Reported measurements

[measured] LiF (cubic): heat capacity = 42.02 J/(mol K)
[measured] Pt (mean over range, 273 to 373 K): heat capacity = 26.22 J/(mol K)
[measured] Mg (hcp): heat capacity = 25 J/(mol K)
[measured] As (gray, 298.15 K): heat capacity = 25 J/(mol K)
[measured] Al (commercial-purity 1060 aluminium): heat capacity = 24.3 J/(mol K)
[measured] Sn (β): heat capacity = 26.84 J/(mol K)
[measured] Sr2Bi2O5 (298.15 K): heat capacity = 201.9 J/(mol K)
[measured] ZnS (F-43m, sphalerite, mean over 0-100 C, 273 to 373 K): heat capacity = 46.2 J/(mol K)
[measured] As2O5 (298 K): heat capacity = 116.52 J/(mol K)
[measured] SiO2 (amorphous, vitreous silica, 300 K): heat capacity = 44.4 J/(mol K)
[measured] Ag2S (α, orthorhombic, 298 K): heat capacity = 76.51 J/(mol K)
[measured] Sc: heat capacity = 26 J/(mol K)
[measured] U3O8 (298 K): heat capacity = 238.4 J/(mol K)
[measured] B (β-rhombohedral, 298 K): heat capacity = 11.1 J/(mol K)
[measured] U (mean over 0 to 100 °C, 273 to 373 K): heat capacity = 28.6 J/(mol K)
[measured] U3O8 (orthorhombic, 298 K): heat capacity = 238.4 J/(mol K)